- Ti (P63/mmc, α, in Ti-5Sn-3Y alloy, for Y, 1033 to 1113 K): activation energy of diffusion (experimental) 272 kJ/mol